Reported measurements

[experimental] Al2O3 (corundum (ruby), average metal-oxygen distance, for Al-O): bond length = 1.91 Å
[experimental] RuO2 (P42/mnm, rutile type, mean over the octahedron, for Ru-O): bond length = 1.97 Å
[experimental] Zn(HSeO4)2 (mean, O coordinated by one metal atom, not H-bonded, for Se-O): bond length = 1.618 Å
[experimental] Li (for Li-Li): bond length = 3.02 Å